Laboratory data

formula, source, linear thermal expansion coefficient [10⁻⁶/K]
"NiO (ceramic, 473 K)", measured, 13.2
"BiB3O6 (along a, 173 to 573 K)", measured, -28.1
Ta (508 um diameter fiber), measured, 6.5
"YBa2Cu3O7 (oxygen content 7-δ, along c, 298 to 873 K)", measured, 25
Ni (573 K), measured, 14.4
Ni3Al (at temperatures above 1000 C), measured, 20.3
BeO (commercial packaging insulator), measured, 9
AgCl (473 K), measured, 34.59